Task: give the experimental result for Bi (trigonal, 298 K).
Answer: volume thermal expansion coefficient 40 10⁻⁶/K

Q: What volume thermal expansion coefficient has been measured for Gd (P63/mmc, α, hcp, 373 K)?
A: 28 10⁻⁶/K.

Task: give the experimental result for ZrW2O8 (P213, cubic, ordered, 50 to 350 K).
Answer: volume thermal expansion coefficient -27 10⁻⁶/K

Q: What volume thermal expansion coefficient has been measured for Zn (solid at the melting point)?
A: 113 10⁻⁶/K.

Q: What volume thermal expansion coefficient has been measured for PbMoO4?
A: 45 10⁻⁶/K.

Task: give the experimental result for Sn (273 to 373 K).
Answer: volume thermal expansion coefficient 69 10⁻⁶/K

Q: What volume thermal expansion coefficient has been measured for Cs0.975K0.025Cl (Fm-3m, powder, NaCl type, 773 to 843 K)?
A: 280 10⁻⁶/K.

Task: give the experimental result for LiBr (mean over a range from 273 K).
Answer: volume thermal expansion coefficient 140 10⁻⁶/K

Q: What volume thermal expansion coefficient has been measured for Sb (298 K)?
A: 34 10⁻⁶/K.

Task: give the experimental result for GaPO4 (C2221, powder, low-cristobalite).
Answer: volume thermal expansion coefficient 62 10⁻⁶/K

Task: give the experimental result for KOH (mean over range, 303 to 403 K).
Answer: volume thermal expansion coefficient 196 10⁻⁶/K

Q: What volume thermal expansion coefficient has been measured for HfMo2O8 (trigonal, 298 to 473 K)?
A: 83 10⁻⁶/K.

Q: What volume thermal expansion coefficient has been measured for H2O (ice, 253 K)?
A: 152 10⁻⁶/K.

Q: What volume thermal expansion coefficient has been measured for SrTiO3 (Pm-3m, perovskite, cubic, 298 K)?
A: 25 10⁻⁶/K.

Q: What volume thermal expansion coefficient has been measured for MgO (1800 K)?
A: 51 10⁻⁶/K.

Task: give the experimental result for Tl (β, cubic).
Answer: volume thermal expansion coefficient 124 10⁻⁶/K

Task: give the experimental result for Mg2SiO4 (Pnma, forsterite, 1000 K).
Answer: volume thermal expansion coefficient 35 10⁻⁶/K

Task: give the experimental result for MnTe (P63/mmc, α, NiAs type, approximate peak value near Néel temperature, 300 K).
Answer: volume thermal expansion coefficient 150 10⁻⁶/K

Q: What volume thermal expansion coefficient has been measured for RbI (194 to 273 K)?
A: 119 10⁻⁶/K.

Task: give the experimental result for SiO2 (α-quartz, unit-cell expansion, mean over range, 297 to 673 K).
Answer: volume thermal expansion coefficient 40 10⁻⁶/K

Q: What volume thermal expansion coefficient has been measured for Mg2SiO4 (forsterite, 1000 K)?
A: 38 10⁻⁶/K.

Task: give the experimental result for Ta (Im-3m, bcc, solid at melting point, 3290 K).
Answer: volume thermal expansion coefficient 31 10⁻⁶/K

Q: What volume thermal expansion coefficient has been measured for As2Se3 (amorphous, 298 K)?
A: 60 10⁻⁶/K.

Task: give the experimental result for K2CO3 (90 to 195 K).
Answer: volume thermal expansion coefficient 90 10⁻⁶/K